Reported measurements

PbS (cubic, 293 K) by measurement -> density 7.59 g/cm³
NaCaAlF6(H2O) (thomsenolite) by measurement -> density 2.98 g/cm³
SiO2 (low cristobalite, tetragonal) by measurement -> density 2.33 g/cm³
SrPdF4 (I4/mcm, KBrF4 type) by measurement -> density 5 g/cm³
Ba7.77Ga14.55Si31.69 (Pm-3n, polycrystal, type-I clathrate, spark plasma sintered sample, 298 K) by measurement -> density 4.279 g/cm³
Na2Mn8(Si11AlO29)(OH)7(H2O)11 (eggletonite) by measurement -> density 2.76 g/cm³
ThB18 by measurement -> density 4.42 g/cm³
Na2Sn (298 K) by measurement -> density 3.111 g/cm³
CaSi (Cmcm, orthorhombic) by measurement -> density 2.32 g/cm³
MnSe (Fm-3m, α, NaCl type) by measurement -> density 5.456 g/cm³
Fe3Al2Si3O12 (Ia-3d, garnet, 298 K) by measurement -> density 4.318 g/cm³
Si3N4 (ceramic) by measurement -> density 3.25 g/cm³